{"formula": "In0.13Ga0.87As0.74P0.26 (LPE layer on GaAs)", "source": "experimental", "band gap [eV]": 1.58}
{"formula": "InAs (direct, 300 K)", "source": "experimental", "band gap [eV]": 0.35}
{"formula": "Ga0.5In0.5P (film, CuPt-type ordered, ordered alloy, grown by MOCVD, 300 K)", "source": "experimental", "band gap [eV]": 1.85}
{"formula": "PbTe (NaCl type, direct, at L)", "source": "experimental", "band gap [eV]": 0.19}
{"formula": "ZnSb (indirect)", "source": "experimental", "band gap [eV]": 0.53}
{"formula": "Nb2O5 (amorphous, approximate value)", "source": "experimental", "band gap [eV]": 4.0}
{"formula": "GeSe", "source": "experimental", "band gap [eV]": 1.1}
{"formula": "TlInSe2", "source": "experimental", "band gap [eV]": 1.1}